In the laboratory, KH2PO4 (at 589 nm, greatest principal value) shows a refractive index of 1.5.
According to lab measurements, Pb2Mn2Si2O9 (Pbcn, at 589 nm, kentrolite, greatest principal value) has a refractive index of 2.3.
According to lab measurements, Nd2O3 (film, at 550 nm, substrate at 300 C during deposition) has a refractive index of 2.
According to lab measurements, MgF2 (film, at infrared wavelengths) has a refractive index of 1.4.
According to lab measurements, CaS2O3(H2O)6 (at 589 nm, middle principal value, 298 K) has a refractive index of 1.6.
In the laboratory, SiO2 (amorphous, at 185.2 nm, fused silica, 291 K) shows a refractive index of 1.6.
According to lab measurements, KMgCl3(H2O)6 (at 589 nm, carnallite, single value) has a refractive index of 1.5.
According to lab measurements, InP (infrared, 300 K) has a refractive index of 3.1.
In the laboratory, GaAs (infrared material) shows a refractive index of 3.3.
According to lab measurements, K0.36(NH4)0.64Al(SO4)2(H2O)12 (at 656 nm, alum, relative to air, 287 to 290 K) has a refractive index of 1.5.
In the laboratory, NaCl (at 589.3 nm, cubic, 298 K) shows a refractive index of 1.5.
In the laboratory, SiO2 (P42/mnm, at 589 nm, stishovite, mean refractive index) shows a refractive index of 1.8.
According to lab measurements, Ba2TiO4 (at 589 nm, least principal value) has a refractive index of 1.9.
In the laboratory, CuSO4(H2O)5 (at 431 nm, least principal value) shows a refractive index of 1.5.
According to lab measurements, Gd(BrO3)3(H2O)9 (at 589 nm, hexagonal, in the basal plane) has a refractive index of 1.6.
According to lab measurements, Ca2B6O11(H2O)13 (P21/c, at 589 nm, inyoite, least principal value) has a refractive index of 1.5.